Values from experiment

| composition | unit cell, experimental |
|---|---|
| BaTi3Nb4O17 (powder) | a = 6.639 Å, b = 8.957 Å, c = 21.145 Å |
| Y0.2Mo0.05Er0.05Bi0.7O1.575 (Fm-3m, ceramic, δ (face-centred cubic), 298 K) | a = 5.504 Å |
| Mg2SiO4 (forsterite) | a = 5.99 Å, b = 4.78 Å, c = 10.26 Å |
| Ni0.1Zn1.9TiO4 (Fd-3m, spinel) | a = 8.46 Å |
| Zn3(PO4)2(H2O)4 (hopeite) | a = 10.66 Å, b = 18.36 Å, c = 5.04 Å |
| CaSO4(H2O)2 (gypsum) | a = 10.47 Å, b = 15.15 Å, c = 6.28 Å |
| KBrO4 (barite type) | a = 8.93 Å, c = 7.488 Å |
| Ba2Si3O8 (monoclinic) | b = 4.685 Å |
| Al2O3 (γ, cubic) | a = 7.85 Å |
| Y (Im-3m, β, bcc (W type), high-temperature phase) | a = 4.07 Å |
| Pb5(VO4)3Cl (P63/m, vanadinite) | a = 10.32 Å, c = 7.34 Å |
| LiCsF2 | a = 6.01 Å, b = 11.64 Å, c = 8.18 Å |
| YbAlO3 (GdFeO3 type, Pbnm) | a = 5.12 Å, b = 5.33 Å, c = 7.31 Å |
| Na2Ta2O5F2 (β) | a = 12.855 Å, b = 7.349 Å, c = 12.833 Å |
| UO2 (cubic) | a = 5.468 Å |
| NpH3 (P-3c1, trigonal) | a = 6.51 Å, c = 6.72 Å |
| Fe4InSb12 (filled skutterudite, metastable) | a = 9.201 Å |
| Zn(OH)2 (γ) | a = 23.07 Å, b = 8.04 Å, c = 3.3 Å |
| Be2Cu (Fd-3m, MgCu2 type, Cu-rich) | a = 5.952 Å |
| TlI (orthorhombic) | a = 5.251 Å, b = 4.582 Å, c = 12.92 Å |
| Fe0.97Mn0.03 (Im-3m, bcc (A2), solubility limit of solid solution) | a = 2.868 Å |
| Mg(OH)2 (brucite) | a = 3.131 Å, c = 4.76 Å |
| La0.85Zn0.15FeO3 (powder, orthoferrite, nominal composition) | a = 5.564 Å, b = 7.855 Å, c = 5.551 Å |
| (La0.18Sm0.20Dy0.18Er0.18Y0.26)2O3 (powder, B-type (monoclinic, Sm2O3 type), splat quenched from melt, 298 K) | a = 14.159 Å, b = 3.574 Å, c = 8.781 Å |